{"formula": "Gd (P63/mmc, hcp, 273 K)", "source": "lab-measured", "resistivity [μΩ cm]": 140}
{"formula": "UN0.94C0.06 (298 K)", "source": "lab-measured", "resistivity [μΩ cm]": 154}
{"formula": "Ta (293 K)", "source": "lab-measured", "resistivity [μΩ cm]": 12}
{"formula": "Cs (conductivity, solid, 83 K)", "source": "lab-measured", "resistivity [μΩ cm]": 4.3}
{"formula": "VC (face-centred cubic)", "source": "lab-measured", "resistivity [μΩ cm]": 60}
{"formula": "Zr (298 K)", "source": "lab-measured", "resistivity [μΩ cm]": 40}
{"formula": "Ta (Im-3m, bcc, 298 K)", "source": "lab-measured", "resistivity [μΩ cm]": 14}
{"formula": "Dy (polycrystal, 273.2 K)", "source": "lab-measured", "resistivity [μΩ cm]": 89}
{"formula": "AuSn (P63/mmc, nickel arsenide structure, approximate, 298 K)", "source": "lab-measured", "resistivity [μΩ cm]": 10}
{"formula": "Fe (after 10% elongation at room temperature, 293 K)", "source": "lab-measured", "resistivity [μΩ cm]": 10}
{"formula": "ZrC (Fm-3m, rock salt)", "source": "lab-measured", "resistivity [μΩ cm]": 68}
{"formula": "Bi (at normal temperature, along a)", "source": "lab-measured", "resistivity [μΩ cm]": 109}
{"formula": "Cu0.83Pd0.17 (Fm-3m, disordered fcc (A1), phonon part only, residual resistivity subtracted, 298 K)", "source": "lab-measured", "resistivity [μΩ cm]": 1.4}
{"formula": "Au (annealed)", "source": "lab-measured", "resistivity [μΩ cm]": 2.2}
{"formula": "Bi (ideal, residual resistivity subtracted, 80 K)", "source": "lab-measured", "resistivity [μΩ cm]": 30}
{"formula": "VC0.42 (hexagonal, 293 K)", "source": "lab-measured", "resistivity [μΩ cm]": 174}
{"formula": "Zn (electrical conductivity)", "source": "lab-measured", "resistivity [μΩ cm]": 5.9}
{"formula": "CrSi (B20)", "source": "lab-measured", "resistivity [μΩ cm]": 143}
{"formula": "Lu (293 K)", "source": "lab-measured", "resistivity [μΩ cm]": 53}
{"formula": "Cs (Im-3m, bcc, 293 to 298 K)", "source": "lab-measured", "resistivity [μΩ cm]": 21}
{"formula": "Mg (hcp, 293 K)", "source": "lab-measured", "resistivity [μΩ cm]": 4.5}
{"formula": "W (293 K)", "source": "lab-measured", "resistivity [μΩ cm]": 6.2}
{"formula": "Fe20Ni80", "source": "lab-measured", "resistivity [μΩ cm]": 16}
{"formula": "W (given as electrical conductivity, 298 K)", "source": "lab-measured", "resistivity [μΩ cm]": 5.6}